FeF3 (298 K) by measurement -> formation enthalpy -1042.3 kJ/mol
MnCl2 (298 K) by measurement -> formation enthalpy -482 kJ/mol
CsBr (cubic) by measurement -> formation enthalpy -392 kJ/mol
Cr3C2 (orthorhombic, 298 K) by measurement -> formation enthalpy -87.8 kJ/mol
GeO2 (hexagonal, 298 K) by measurement -> formation enthalpy -558.35 kJ/mol
MgSO3(H2O)3 (Pna21, 298 K) by measurement -> formation enthalpy -1931.8 kJ/mol
CdSeO3 (powder, 298.15 K) by measurement -> formation enthalpy -576.8 kJ/mol
AuCu (AuCu I, 298 K) by measurement -> formation enthalpy -17.9 kJ/mol